composition	diffusion prefactor D0 (experimental) [cm²/s]
NaBr (for Br, 920 to 1020 K)	1
Mg (anisotropic, for Mg)	1